By experiment, one obtains for Zn (slope at 0 C from quadratic length fit, 273 K) a linear thermal expansion coefficient of 35.4 10⁻⁶/K. Measurements on SiC (ceramic, mirror substrate material) yield a linear thermal expansion coefficient of 2.2 10⁻⁶/K. Measurements on ZnO (average coefficient) yield a linear thermal expansion coefficient of 4 10⁻⁶/K. By experiment, one obtains for Al2SiO5 (ceramic, sillimanite, 298 to 1073 K) a linear thermal expansion coefficient of 5 10⁻⁶/K. Measurements on TiO1.20 (powder, cubic, quenched from 1000 C, vacancy-containing, 293 to 333 K) yield a linear thermal expansion coefficient of 8.1 10⁻⁶/K. By experiment, one obtains for SiB4 (R-3m, polycrystal, boron-carbide type, 293 to 1273 K) a linear thermal expansion coefficient of 6 10⁻⁶/K. By experiment, one obtains for Pu (polycrystal, 273 to 373 K) a linear thermal expansion coefficient of 57 10⁻⁶/K. By experiment, one obtains for C (polycrystal, graphite, pyrolytic graphite, along c, 298 K) a linear thermal expansion coefficient of 23.4 10⁻⁶/K. Measurements on Mg (in the basal plane, 293 K) yield a linear thermal expansion coefficient of 25.3 10⁻⁶/K. Measurements on Mg2SiO4 (Pnma, forsterite, Cr4+-doped laser crystal) yield a linear thermal expansion coefficient of 9.5 10⁻⁶/K. Measurements on Rb (Im-3m, bcc, 293.15 K) yield a linear thermal expansion coefficient of 90 10⁻⁶/K. By experiment, one obtains for ZnSe (800 K) a linear thermal expansion coefficient of 11.69 10⁻⁶/K. By experiment, one obtains for Cu a linear thermal expansion coefficient of 15 10⁻⁶/K. By experiment, one obtains for Al2O3 (ceramic, 99+% alumina, sintered, 298 to 672 K) a linear thermal expansion coefficient of 7.2 10⁻⁶/K. By experiment, one obtains for Au3SrGe (P4/nmm, P4/nmm superstructure of CeMg2Si2 type, in the basal plane) a linear thermal expansion coefficient of 21.6 10⁻⁶/K. By experiment, one obtains for GeO2 (amorphous, 373 to 573 K) a linear thermal expansion coefficient of 7.3 10⁻⁶/K.